Measured properties

compound	band gap (measured) [eV]
MgO (Fm-3m, rocksalt)	7.83
GaAs (thermal band gap, 300 K)	1.47
ZnSe (F-43m, zincblende, direct)	2.8
CdSe (P63mc, wurtzite, direct, 298 K)	1.74
VO2 (P21/c, monoclinic M1, approximate, insulating phase below 68 C)	0.7
RbI	6.1
C (diamond, indirect, approximate value)	5.4
FeSi1.92Ge0.08 (film, β, direct)	0.83
PtSe2 (P-3m1, film, 1T, bilayer, scanning tunneling spectroscopy)	0.62
Ag2BaSnSe4 (orthorhombic)	1.42
GaP (indirect)	2.34
Xe (solid, at normal density)	9.3
PbTb2Te4	0.49
ZnSe (F-43m, sphalerite, 298 K)	2.58
Sr4Pb1.5Sb5O5Se8 (monoclinic)	0.92
Zn0.85Mg0.15O (film)	3.6
Si (Fd-3m, diamond, 298 K)	1.11
PbSe (Fm-3m, rocksalt, direct, bulk)	0.28
GaSb (linear extrapolation to 0 K)	0.8
WSi2 (film, hexagonal, thermal gap from intrinsic region above 800 K, metastable phase, sheet resistivity vs temperature)	0.4
SrO	5.77
BaTiO3 (bulk)	3.1
BiOCl	3.22
GaN0.008As0.992 (film, annealed epilayer on GaAs(001), nominal 0.8% N, photoreflectance, 10 K)	1.34
Si (cubic, 298 K)	1.1
Ag5SbS4 (stephanite)	1.6
VO2 (monoclinic, low-temperature semiconducting phase)	0.7
InAs (77 K)	0.38
Ga2Te3 (zincblende, 298 K)	1.35
Cu2O (direct, dipole-forbidden, exciton series limit, low temperature, optical absorption)	2.17
GaP (F-43m, zinc-blende, indirect, 300 K)	2.27
AlAs (F-43m, zincblende, indirect (X valley), low temperature)	2.24